Laboratory data

Be (polycrystal, c.p.h., 600 K) | lab-measured | linear thermal expansion coefficient 16.6 10⁻⁶/K
Fe (288 K) | lab-measured | linear thermal expansion coefficient 13 10⁻⁶/K
Nb3Sn (293 K) | lab-measured | linear thermal expansion coefficient 7.6 10⁻⁶/K
MgO (Fm-3m, periclase, 573 K) | lab-measured | linear thermal expansion coefficient 11.6 10⁻⁶/K
Mg2BeAl2Si6O18 (cordierite, mean over directions, crystallized from glass, 295 to 1073 K) | lab-measured | linear thermal expansion coefficient 1.92 10⁻⁶/K
LiB3O5 (Pna21, x, y, z axes as labelled in source, along x) | lab-measured | linear thermal expansion coefficient 108 10⁻⁶/K
CaZr4P6O24 (ceramic, undried, sintered twice at 1773 K, 293 to 1073 K) | lab-measured | linear thermal expansion coefficient -1.55 10⁻⁶/K
Ag (fcc, 273 to 773 K) | lab-measured | linear thermal expansion coefficient 20.61 10⁻⁶/K
W (well annealed, 2300 K) | lab-measured | linear thermal expansion coefficient 7.26 10⁻⁶/K
KI (75 K) | lab-measured | linear thermal expansion coefficient 28.5 10⁻⁶/K
GdBaCo2O5 (Pmmm, ceramic, in air, mean over linear region between room temperature and 900 C, oxygen content nominal) | lab-measured | linear thermal expansion coefficient 21.3 10⁻⁶/K
Be2SiO4 (R-3, phenakite, mean up to 690 C, along c) | lab-measured | linear thermal expansion coefficient 6.4 10⁻⁶/K
ScPO4 (I41/amd, zircon, along c, 293 to 1473 K) | lab-measured | linear thermal expansion coefficient 8.4 10⁻⁶/K
Er (along a, 700 K) | lab-measured | linear thermal expansion coefficient 7.1 10⁻⁶/K
Au0.075Cu0.925 (273 to 593 K) | lab-measured | linear thermal expansion coefficient 15.9 10⁻⁶/K
CaMg0.5AlSi1.5O6 (clinopyroxene, along c, 298 to 973 K) | lab-measured | linear thermal expansion coefficient 7.9 10⁻⁶/K